Experimental results

As measured, SiC (ceramic, α, pressureless sintered, about 99% dense, 298 K) is found to have a Vickers hardness of 2740 kgf/mm².
VSi2 (hexagonal, HV 0.1) was studied experimentally, and its Vickers hardness equals 1090 kgf/mm².